Measured properties

MgSiO3 (enstatite (pyroxene)) by measurement -> density 3.2 g/cm³
Pr (β, cubic, β phase) by measurement -> density 6.6 g/cm³
Zn3(PO4)2(H2O)4 (hopeite) by measurement -> density 3 g/cm³
Na3AlF6 (cryolite, specific gravity) by measurement -> density 3 g/cm³
MgO (Fm-3m, halite, calculated from molar volume) by measurement -> density 3.6 g/cm³
Cs (bcc, 293 K) by measurement -> density 1.9 g/cm³
Fe0.512Ni0.488 (50 wt% Ni, annealed) by measurement -> density 8.2 g/cm³
GaP (F-43m, zincblende, 300 K) by measurement -> density 4.1 g/cm³
Cu3(AsO4)2 (P21/c, lammerite, X-ray density from cell) by measurement -> density 5.3 g/cm³
NaAlSi2O6 (polycrystal, jadeite, jade) by measurement -> density 3.3 g/cm³
Pb3O4 (minium, given as specific gravity) by measurement -> density 9.1 g/cm³
Mg2Si (300 K) by measurement -> density 1.9 g/cm³
Tl2SeO4 (Pnma, orthorhombic) by measurement -> density 6.9 g/cm³
MgAl2O4 (Fd-3m, polycrystal, spinel, Raytran spinel) by measurement -> density 3.6 g/cm³
GaSe (hexagonal (lamellar)) by measurement -> density 5 g/cm³
H2NSO3H (orthorhombic) by measurement -> density 2.1 g/cm³